Measured properties

## ZrSiO4 (I41/amd, zircon, high zircon (non-metamict))
Experimental results
birefringence: 0.06

## Be3Al2Si6O18 (P6/mcc, beryl, aquamarine variety, natural gem)
Experimental results
birefringence: 0.006

## KAlSi3O8 (at 589 nm, orthoclase, moonstone variety)
Experimental results
birefringence: 0.005

## LiAlSi4O10 (at 589 nm, petalite)
Experimental results
birefringence: 0.014

## SiO2 (quartz, amethyst quartz)
Experimental results
birefringence: 0.009

## CaMg(CO3)2 (R-3, at 589 nm, dolomite)
Experimental results
birefringence: 0.18

## LiAlSi2O6 (at 589 nm, spodumene, pale purple gem)
Experimental results
birefringence: 0.014

## ZnGeP2 (I-42d, at 199862 nm, chalcopyrite, at 1.5 THz, horizontal gradient freeze grown)
Experimental results
birefringence: 0.021

## CaAl2Si4O12(H2O)6 (at 589 nm, chabazite, uniaxial negative)
Experimental results
birefringence: 0.003

## KAlSi3O8 (at 589 nm, microcline, approximate value)
Experimental results
birefringence: 0.008

## MnCO3 (rhodochrosite)
Experimental results
birefringence: 0.21

## Mg2Al2SiO5(OH)4 (at 589 nm, amesite)
Experimental results
birefringence: 0.015